Laboratory data

Researchers measured CuIn0.947Ga0.053S2 (film, chalcopyrite, direct, p-type, electrodeposited, trace In2O3, Ga fraction from EDX, photocurrent action spectrum) and found that its optical gap is 1.6 eV.
Researchers measured Cu2O (Pn-3m, film, electrodeposited, Tauc plot) and found that its optical gap is 2.1 eV.
Researchers measured Cu3AsS4 (photoconductivity, 77 K) and found that its optical gap is 1.5 eV.
Researchers measured V2O5 (film, nanocrystalline, substrate at 50 C) and found that its optical gap is 2.2 eV.
Researchers measured CdS (powder, cubic, direct, n-type, diffuse reflectance) and found that its optical gap is 2.4 eV.
When Ba2OTe (approximate value) is measured, the optical gap is 3.0 eV.
Researchers measured ZnO (film, Ga-doped, N-implanted 2e16 cm-2, annealed in N2 at 400 C, direct, optical transmittance) and found that its optical gap is 3.2 eV.
Researchers measured HfO2 (film, sputtered Hf thermally oxidized, spectroscopic ellipsometry) and found that its optical gap is 5.2 eV.
Researchers measured TiO2 (I41/amd, film, anatase, sputtered at 1.30 mTorr O2, annealed in air, 79% packing density, partly <001> oriented) and found that its optical gap is 3.3 eV.
Researchers measured LiNbO3 (most frequently cited value; crystals commonly congruent, Li-deficient, optical absorption) and found that its optical gap is 3.8 eV.
Researchers measured Ag2S (film, acanthite, monoclinic, direct forbidden, annealed at 300 C, optical absorption) and found that its optical gap is 1.4 eV.
Researchers measured In2O3 (film, cubic, direct, spray-pyrolysed, 0.02 mol/l In in solution, Tauc plot) and found that its optical gap is 3.2 eV.
Researchers measured Ba0.7Sr0.3TiO3 (film, direct allowed, mean grain size 8.8 nm, Tauc plot) and found that its optical gap is 4.2 eV.
When ZnO (P63mc, film, wurtzite, Al-doped, sputtered from 3 wt% Al2O3 target at 25 C, optical transmittance) is measured, the optical gap is 3.2 eV.
When BaTiO3 (tetragonal, E parallel to c, photon energy at absorption coefficient 5000 cm-1, optical absorption, along c, 298 K) is measured, the optical gap is 3.4 eV.
When CdO (film, undoped, SILAR-grown) is measured, the optical gap is 2.1 eV.
Researchers measured Fe2O3 (R-3c, film, α, nanorod array film, rods about 70 nm diameter, UV-visible absorption) and found that its optical gap is 2.1 eV.
When BiTeI (indirect edge, includes energy of participating phonon, absorption edge, 295 K) is measured, the optical gap is 0.4 eV.
When ZnO (film, ALD film deposited at 125 C) is measured, the optical gap is 3.3 eV.
Researchers measured LiNbO3 and found that its optical gap is 3.8 eV.
When Li2WO4 (indirect allowed Tauc fit, UV-Vis Kubelka-Munk Tauc plot) is measured, the optical gap is 3.5 eV.
When Cu3TiO4 ((Ahν)^1/2 plot, UV-Vis DRS Tauc plot) is measured, the optical gap is 2.1 eV.
When TiO2 (I41/amd, film, anatase, indirect, 1% Nb-doped, deposited at 500 and 600 °C, Tauc plot) is measured, the optical gap is 3.2 eV.
Researchers measured C (amorphous, film, 500 eV C+ implanted, fluence 5e17, 0.03 H per C, from eps_i^0.5 plot, lower than usual Tauc gap, ellipsometry) and found that its optical gap is 0.5 eV.
Researchers measured InP and found that its optical gap is 1.4 eV.
When CeRu4Sb12 (filled skutterudite, zero gap from resistivity, optical) is measured, the optical gap is 0.047 eV.
When ZnO (P63mc, film, wurtzite, sol-gel, solution 2, preheated 250 C, annealed 500 C, optical transmittance) is measured, the optical gap is 3.3 eV.
Researchers measured Lu2O3 and found that its optical gap is 5.8 eV.
Researchers measured Ag3SbS3 (film, pyrargite) and found that its optical gap is 2.1 eV.
When HfO2 (film, effective gap at onset of strong absorption, nanocrystalline film, weaker sub-gap absorption below, VUV ellipsometry and photoconductivity) is measured, the optical gap is 5.8 eV.
When CdS (optical absorption edge, 123 K) is measured, the optical gap is 2.5 eV.
Researchers measured PrRu4P12 (skutterudite, approximate, insulating phase below metal-insulator transition near 60 K, optical measurements) and found that its optical gap is 0.012 eV.